Values from experiment

composition & method & refractive index \\
\hline
Lu2SiO5 (Ce-doped) & experiment & 1.8 \\
MgO (at 365 nm, 297.65 K) & experiment & 1.8 \\
CaF2 (Fm-3m, fluorite, approximate, visible light) & experiment & 1.4 \\
SiO2 (at 589 nm, tridymite (orthorhombic), least principal value) & experiment & 1.5 \\
KGaSiO4 (at 589 nm, greatest principal value) & experiment & 1.6 \\
KCl (infrared optical material) & experiment & 1.5 \\
Ca5(PO4)3(OH) (at 589 nm, hydroxylapatite, along c) & experiment & 1.6 \\
Cr2O3 (at 589 nm, hexagonal) & experiment & 2.6 \\
CeAl3(PO4)2(OH)6 (at 589 nm, florencite, natural mineral, mixed rare earths, along c) & experiment & 1.7 \\
ZnSeO4(H2O)6 (at 589 nm, in the basal plane) & experiment & 1.5 \\
Mg1.750Fe0.250SiO4 (Pnma, at 589 nm, olivine, natural crystal, Fe includes minor Mn, greatest principal value) & experiment & 1.7 \\
Be2BO3(OH) (at 535 nm, hambergite, greatest principal value) & experiment & 1.6 \\
(NH4)2Mn2(SO4)3 (at 589 nm, langbeinite) & experiment & 1.6 \\
K4Ca(Si2O5)3 (at 589 nm, least principal value) & experiment & 1.5 \\
LiTaO3 (at 632.8 nm, 3m, congruent Li/Ta=0.946, along c) & experiment & 2.2 \\
RbCoF3 (at 589 nm) & experiment & 1.5 \\